Values from experiment

composition, source, refractive index
"PbSO4 (at 486 nm, anglesite, least principal value, 293 K)", measured, 1.8955
"Mg1.6Fe0.4SiO4 (Pnma, at 589 nm, olivine, middle principal value)", measured, 1.692
"Mg1.32Fe0.68SiO4 (Pnma, at 589 nm, olivine, middle principal value)", measured, 1.728
"Mg0.4Fe0.6SiO3 (at 589 nm, orthorhombic pyroxene (ferrohypersthene), least principal value)", measured, 1.722
"CuPbAsO4OH (at 589 nm, least principal value)", measured, 2.03
"TeO2 (at 589 nm, tellurite, middle principal value)", measured, 2.18
"Al(OH)3 (at 589 nm, least principal value)", measured, 1.577
"Al2SiO5 (at 589 nm, andalusite, birefringent)", measured, 1.63
"Mg0.8Fe1.2SiO4 (Pnma, at 589 nm, olivine, middle principal value)", measured, 1.777
"Eu(OH)3 (at 589 nm, only one index listed)", measured, 1.735
"TiO2 (I41/amd, at 589 nm, anatase, along c, 423 K)", measured, 2.4872
"BaMgF4 (at 1064 nm, along c)", measured, 1.458
"InSb (infrared, beyond absorption edge at 7.0 um)", measured, 4
"KH2PO4 (at 546 nm, tetragonal -42m, along c)", measured, 1.4698
"PbSO4 (Pnma, at 656.3 nm, anglesite, least principal value, 293 K)", measured, 1.8707
"Al2O3 (at 589 nm, α (corundum), single value)", measured, 1.765